Measured properties

KAl2(Si3AlO10)(OH)2 (muscovite, Cartesian tensor component alpha11, along a, 298 to 973 K) | experimental | linear thermal expansion coefficient 11.2 10⁻⁶/K
SiC (α, 298 to 1273 K) | experimental | linear thermal expansion coefficient 5.12 10⁻⁶/K
CsI (Pm-3m, CsCl type) | experimental | linear thermal expansion coefficient 48 10⁻⁶/K
Er (in the basal plane, 400 K) | experimental | linear thermal expansion coefficient 6.6 10⁻⁶/K